Values from experiment

Researchers measured Ti(ClO4)4 (monoclinic, 173 K) and found that its monoclinic angle β is 108 °.

Researchers measured PbAs2S4 (skleroklas, true monoclinic supercell) and found that its monoclinic angle β is 90 °.

When BaBi0.3Pb0.7O3 (ceramic, perovskite, pseudo-monoclinic cell, pseudo-monoclinic perovskite subcell, a = c, 293 K) is measured, the monoclinic angle β is 90 °.

When Mg2(PO4)F (magniotriplite, I2/a setting) is measured, the monoclinic angle β is 108 °.

When Ga9S8Cl11 (monoclinic) is measured, the monoclinic angle β is 122 °.

Researchers measured KPr(SeO4)2 and found that its monoclinic angle β is 91 °.

When Ca4NdO(BO3)3 is measured, the monoclinic angle β is 101 °.

When SOF2 is measured, the monoclinic angle β is 97 °.

When (NH4)2Cu(SO4)2(H2O)6 (Tutton salt) is measured, the monoclinic angle β is 106 °.

Researchers measured Mn4Zn3(CO3)2(OH)10 (loseyite, natural mineral, minor Mg substitution) and found that its monoclinic angle β is 95 °.

When RbHSO4 (monoclinic) is measured, the monoclinic angle β is 118 °.

When Pb2F2(SO4) (grandreefite) is measured, the monoclinic angle β is 107 °.

Researchers measured KFe3AlSi3O10(OH)2 (annite 1M, 298 K) and found that its monoclinic angle β is 100 °.

Researchers measured CaCe(CO3)2F (synchysite-(Ce), monoclinic) and found that its monoclinic angle β is 103 °.

Researchers measured MgCl2(H2O)6 (bischofite) and found that its monoclinic angle β is 94 °.

Researchers measured Na3AlF6 (cryolite) and found that its monoclinic angle β is 90 °.

Researchers measured Cs2Re2Cl8(H2O) and found that its monoclinic angle β is 95 °.

When Y3Si3O10OH is measured, the monoclinic angle β is 97 °.

When Na6Mg(SO4)4 (vanthoffite, 298 K) is measured, the monoclinic angle β is 114 °.

When LiFeP2O7 is measured, the monoclinic angle β is 109 °.

Researchers measured Pb5Bi24Se41 (monoclinic) and found that its monoclinic angle β is 93 °.

When Na2Al2Si3O10(H2O)3 (paranatrolite, pseudo-orthorhombic Fd setting) is measured, the monoclinic angle β is 90 °.

Researchers measured Cs6Ge2Se6 (monoclinic) and found that its monoclinic angle β is 98 °.

When BaMn(PO3)4 is measured, the monoclinic angle β is 91 °.

When Ca2Mg5Si8O22(OH)2 (tremolite (clinoamphibole)) is measured, the monoclinic angle β is 105 °.

When Dy5S7 (monoclinic) is measured, the monoclinic angle β is 105 °.

When Cs2H2P2O7 is measured, the monoclinic angle β is 90 °.

When KSb (monoclinic) is measured, the monoclinic angle β is 115 °.

When Hg2P2Se6 (monoclinic) is measured, the monoclinic angle β is 98 °.

Researchers measured NaSi7O13(OH)3(H2O)4 (magadiite, natural) and found that its monoclinic angle β is 97 °.

When Dy2(OH)4SO4(H2O)2 (powder) is measured, the monoclinic angle β is 90 °.

When Mn5(VO4)2(OH)4 (reppiaite) is measured, the monoclinic angle β is 99 °.